Reported measurements

composition, source, density [kg/m³]
Al (473 K), lab-measured, 2660
"P2O5 (amorphous, 293 K)", lab-measured, 2390
NaBr(H2O)2 (298 K), lab-measured, 2180
Au (approximate), lab-measured, 19200
Mo (800 K), lab-measured, 10100
"K2S2O8 (triclinic, 298 K)", lab-measured, 2480
As (gray), lab-measured, 5740
"Gd3Ga5O12 (Ia-3d, garnet)", lab-measured, 7090
"FeO(OH) (Pnma, α (goethite))", lab-measured, 4270
"Rh (film, electrodeposited, sulfate bath)", lab-measured, 12400
"HfSi2 (Cmcm, C49)", lab-measured, 8030
Sr (293 K), lab-measured, 2540
Gd5Si2Ge2, lab-measured, 7200
Mg0.75Fe0.36Al1.90O4 (spinel (pleonaste)), lab-measured, 3830
SiO2 (quartz), lab-measured, 2660
Eu (bcc), lab-measured, 5200
"Al2O3 (R-3c, sapphire)", lab-measured, 3980
Ta (293 K), lab-measured, 16700
Bi24Fe2O39 (I23), lab-measured, 9080
"C (film, diamond, nanocrystalline CVD film)", lab-measured, 3510
Pb (293 K), lab-measured, 11400
MoTe2, lab-measured, 7780
PbMoO4 (tetragonal 4/m), lab-measured, 6950
"Zn (polycrystal, 400 K)", lab-measured, 7070